Experimental results

## FeN0.099 (austenite (fcc), Fe with 2 N neighbours at 180°; random-structure fit, for Fe)
Measured results
quadrupole splitting: 0.72 mm/s

## Hg2Pt (for Hg, 4.2 K)
Measured results
quadrupole splitting: 1.83 mm/s

## Fe3B7O13Br (powder, boracite, site C, for Fe, 4.2 K)
Measured results
quadrupole splitting: 3.1 mm/s

## NOFe(NO3)4 (for Fe, 77 K)
Measured results
quadrupole splitting: 0.45 mm/s